Values from experiment

- Nb0.05Zr0.95 (polycrystal, for Zr, 1473 to 1773 K): diffusion prefactor D0 (experimental) 0.0041 cm²/s
- Sn (for Sn): diffusion prefactor D0 (experimental) 7.7 cm²/s
- PbSe (doped with 0.5 mol% Ag2Se, for Pb, 773 to 1073 K): diffusion prefactor D0 (experimental) 4.5e-07 cm²/s
- SiO2 (amorphous, fused silica, for He, 300 to 500 K): diffusion prefactor D0 (experimental) 0.0003 cm²/s
- Ti (polycrystal, β, high-activation-energy term of two-exponential fit, for V, 1173 to 1813 K): diffusion prefactor D0 (experimental) 3.4 cm²/s
- Li (6Li tracer in Li of natural isotopic composition, for Li, 333 to 443 K): diffusion prefactor D0 (experimental) 0.12 cm²/s
- MgO (for O, 1533 to 1723 K): diffusion prefactor D0 (experimental) 0.99 cm²/s
- Cu (for Si, 973 to 1323 K): diffusion prefactor D0 (experimental) 0.07 cm²/s